Measured properties

[lab-measured] Fe0.726Cr0.274 (polycrystal, for S, 1123 to 1473 K): diffusion prefactor D0 = 0.0306 cm²/s
[lab-measured] Si (intrinsic, for H): diffusion prefactor D0 = 0.0094 cm²/s
[lab-measured] Fe0.527Al0.473 (polycrystal, for Co): diffusion prefactor D0 = 6300 cm²/s
[lab-measured] Ni0.555Al0.445 (δ, for Co, 1323 to 1623 K): diffusion prefactor D0 = 0.0072 cm²/s
[lab-measured] Hf (β, for Hf, 2058 to 2433 K): diffusion prefactor D0 = 0.0011 cm²/s
[lab-measured] SiO2 (amorphous, silica glass, for H2, 973 to 1273 K): diffusion prefactor D0 = 0.0009 cm²/s
[lab-measured] Li (bcc, monovacancy term of two-exponential fit, for Li): diffusion prefactor D0 = 0.038 cm²/s
[lab-measured] Cu (single straight-line fit of several data sets, for Cu): diffusion prefactor D0 = 0.42 cm²/s
[lab-measured] Mo (polycrystal, for C, 1533 to 2283 K): diffusion prefactor D0 = 0.0104 cm²/s
[lab-measured] Fe (polycrystal, for Fe, 1298 to 1548 K): diffusion prefactor D0 = 0.88 cm²/s
[lab-measured] Co (β, for Co, 1373 to 1673 K): diffusion prefactor D0 = 0.5 cm²/s
[lab-measured] Nb (true diffusion coefficient, free of surface effects, for H, 273 to 573 K): diffusion prefactor D0 = 0.0005 cm²/s